{"formula": "B (R-3m, β, rhombohedral, prepared above 1300 °C)", "source": "measured", "density [g/cm³]": 2.4}